Laboratory data

Researchers measured SrTiO3 (293 K) and found that its density is 5.12 g/cm³.
When Rh2Be17 is measured, the density is 3.6 g/cm³.
Researchers measured BaSi2O5 and found that its density is 3.7 g/cm³.
Researchers measured (NH4)2HPO4 (monoclinic) and found that its density is 1.619 g/cm³.
Researchers measured Na3PO4(H2O)12 (298 K) and found that its density is 1.64 g/cm³.
When YB6 (X-ray density, nominal MB6) is measured, the density is 3.695 g/cm³.
Researchers measured CaCO3(H2O) (hydrocalcite) and found that its density is 2.42 g/cm³.
When Np (Pnma, α, 298 K) is measured, the density is 20.48 g/cm³.